composition & method & cohesive energy [kJ/mol] \\
\hline
Rh (sublimation enthalpy) & experiment & 557 \\
Ba (enthalpy of atomization) & experiment & 175 \\
Se (0 K) & experiment & 226 \\
CrO3 (standard enthalpy of atomisation at 298 K, 298 K) & experiment & 1730 \\
Yb (standard enthalpy of atomisation) & experiment & 152 \\
La (sublimation enthalpy at 298.15 K, 298 K) & experiment & 431 \\
Zr (298 K) & experiment & 611 \\
Ag (atomization enthalpy at 0 K, 0 K) & experiment & 284 \\
Re (heat of sublimation to monatomic gas) & experiment & 779 \\
Ca (sublimation enthalpy to monatomic gas at 298 K, 298 K) & experiment & 178 \\
Ti (atomisation enthalpy at 25 C, 298 K) & experiment & 473 \\
Si (atomization enthalpy at 298 K, 298 K) & experiment & 452 \\
Cu (enthalpy of atomization at 298 K, from standard state, 298 K) & experiment & 338 \\
HgCl2 (298 K) & experiment & 529 \\
Al2O3 (atomization enthalpy from thermochemical formation enthalpies) & experiment & 3080 \\
Pd (atomisation enthalpy at 25 C, 298 K) & experiment & 377 \\
Se (atomisation enthalpy at 298.15 K, 298 K) & experiment & 227 \\
Tc (enthalpy of atomization from standard state, 298 K) & experiment & 661 \\
RbI & experiment & 515 \\
Sr (enthalpy of atomization) & experiment & 165 \\
Ti (standard enthalpy of atomisation, 298 K) & experiment & 471 \\
Y (P63/mmc, hcp, standard enthalpy of atomisation) & experiment & 427 \\
CsCl (enthalpy of atomization) & experiment & 649 \\
B (standard enthalpy of atomisation) & experiment & 555 \\
K (298 K) & experiment & 89 \\
Na (atomisation enthalpy at 298 K, 298 K) & experiment & 108 \\
K (standard enthalpy of sublimation) & experiment & 89 \\
Po (atomization enthalpy at 0 K, 0 K) & experiment & 145 \\
Pt (atomisation enthalpy at 25 C, 298 K) & experiment & 566 \\
Pt (atomisation enthalpy at 298 K, 298 K) & experiment & 566 \\
Be (sublimation enthalpy to atoms) & experiment & 324 \\
Pt (standard atomisation enthalpy at 298 K, 298 K) & experiment & 566 \\